Ni3ZnN is metallic, so its bandgap is 0 eV.

Bi2O2NCN is a semiconductor with a bandgap of approximately 1.8 eV.